Pb₂P₂Se₆ is characterized by a bandgap of 1.88 eV.

What is the bandgap of Pb₃P₂S₈? It is approximately 2.4 eV.